{"formula": "Al (Fm-3m, fcc, 298 K)", "source": "measured", "elastic constant C12 [GPa]": 60.4}
{"formula": "GaSb", "source": "measured", "elastic constant C12 [GPa]": 40.37}
{"formula": "Pb0.8513Tl0.1487 (77 K)", "source": "measured", "elastic constant C12 [GPa]": 42.79}
{"formula": "Ru (hcp)", "source": "measured", "elastic constant C12 [GPa]": 187.8}
{"formula": "LiF (cubic, 298 K)", "source": "measured", "elastic constant C12 [GPa]": 47.67}
{"formula": "NH4H2PO4 (tetragonal (-42m))", "source": "measured", "elastic constant C12 [GPa]": 5.9}
{"formula": "CaF2 (fluorite, 298 K)", "source": "measured", "elastic constant C12 [GPa]": 44.8}
{"formula": "Ag0.9760Zn0.0240 (298 K)", "source": "measured", "elastic constant C12 [GPa]": 91.6}
{"formula": "Zr (P63/mmc, hcp, 298 K)", "source": "measured", "elastic constant C12 [GPa]": 73.04}
{"formula": "Pd (80 K)", "source": "measured", "elastic constant C12 [GPa]": 176.95}
{"formula": "Sr(NO3)2 (293 K)", "source": "measured", "elastic constant C12 [GPa]": 29.21}
{"formula": "NaF (cubic, 298 K)", "source": "measured", "elastic constant C12 [GPa]": 24.2}
{"formula": "MgAl2O4 (Fd-3m, spinel, natural crystal, adiabatic, before heat treatment, 723 K)", "source": "measured", "elastic constant C12 [GPa]": 159.4}
{"formula": "Al (180 K)", "source": "measured", "elastic constant C12 [GPa]": 61.42}
{"formula": "Er (P63/mmc, hcp, 298 K)", "source": "measured", "elastic constant C12 [GPa]": 30.5}
{"formula": "KAl0.865Cr0.135(SO4)2(H2O)12 (298 K)", "source": "measured", "elastic constant C12 [GPa]": 10.5}